Measured properties

Fe0.93Al0.07 (3.5 wt% Al) was studied experimentally, and its density equals 7.5 g/cm³. As measured, PbS (galena) is found to have a density of 7.6 g/cm³. As measured, Bi0.85Ho0.15FeO3 (ceramic, rhombohedral perovskite, X-ray density, nominal composition) is found to have a density of 8.2 g/cm³. As measured, MgO (periclase, 298 K) is found to have a density of 3.6 g/cm³. As measured, Ni0.7Zn0.3Fe2O4 (Fd-3m, ceramic, spinel, X-ray density, spinel phase in composite sintered at 1220 C) is found to have a density of 5.4 g/cm³. As measured, Ca3Mg0.06Al0.11Si0.89O5 (Cm, M3, X-ray density) is found to have a density of 3.2 g/cm³. As measured, NaCl (Fm-3m, halite, specific gravity) is found to have a density of 2.2 g/cm³. Sr0.5Ba0.5Nb2O6 was studied experimentally, and its density equals 5.2 g/cm³.